Laboratory data

By experiment, one obtains for Ba2NaNb5O15 (296 K) a piezoelectric coefficient e32 of -0.3 C/m².